As measured, CoSi2 (Fm-3m, CaF2 type, solid rods, approximate value) is found to have a superconducting temperature of 1.4 K.
Nd1.3Ba1.7Cu3O7.14 (tetragonal 1-2-3, onset) was studied experimentally, and its superconducting temperature equals 50 K.
Na2RbC60 (fcc) was studied experimentally, and its superconducting temperature equals 3.5 K.
V3Si0.6Ge0.4 (Pm-3n, Cr3Si type) was studied experimentally, and its superconducting temperature equals 8.7 K.
Mg0.70Zn0.10Ga0.20 (amorphous) was studied experimentally, and its superconducting temperature equals 0.306 K.
ZrRuP (Pnma, Co2P type) was studied experimentally, and its superconducting temperature equals 4 K.
As measured, Na2RbC60 (cubic, rapidly cooled sample) is found to have a superconducting temperature of 3.8 K.
As measured, HgBa2CaCu2O6 (Hg-1212, as grown, oxygen content 6+delta) is found to have a superconducting temperature of 120 K.
Hg (α, zero resistance) was studied experimentally, and its superconducting temperature equals 4.15 K.
Tl2Ba2CaCu2O8 (powder, 2122, onset of diamagnetism at 100 G; calcined 850 C 10 min; oxygen content not determined) was studied experimentally, and its superconducting temperature equals 110 K.
As measured, Tl2Ca2Ba2Cu3O10 (powder, aligned powder, prepared at 850 C in 1 atm O2) is found to have a superconducting temperature of 122.8 K.
As measured, La1.85Ba0.15CuO4 (as first reported, in a La-Ba-Cu-O sample) is found to have a superconducting temperature of 35 K.
LaMo6Se8 (Chevrel phase) was studied experimentally, and its superconducting temperature equals 11.3 K.
As measured, Nb3Au0.7Pt0.3 (Pm-3n, A15, quenched from 1550 C, less ordered) is found to have a superconducting temperature of 10 K.
As measured, PdBi2 (α) is found to have a superconducting temperature of 1.45 K.
As measured, Nb0.66N0.85Ti0.34 (highest reported) is found to have a superconducting temperature of 17.6 K.
As measured, Zr0.5Lu0.5PSe (P4/nmm, PbFCl type, nominal composition) is found to have a superconducting temperature of 6.91 K.
As measured, BiRh (P63/mmc, B8_1) is found to have a superconducting temperature of 2.06 K.
As measured, La1.94Sr0.06CuO4 (film, epitaxial film on SrTiO3, approximate value) is found to have a superconducting temperature of 18 K.
SmBa2Cu3O7 (ceramic, orthorhombic 1-2-3, transition midpoint; oxygen content 7-delta) was studied experimentally, and its superconducting temperature equals 90.5 K.
As measured, TiO is found to have a superconducting temperature of 1.28 K.
NbN (film, strongly disordered film, Tc suppressed by disorder) was studied experimentally, and its superconducting temperature equals 1.65 K.
As measured, Be (amorphous, metastable) is found to have a superconducting temperature of 6.5 K.
As measured, Bi2Sr2CuO6 (approximate) is found to have a superconducting temperature of 9 K.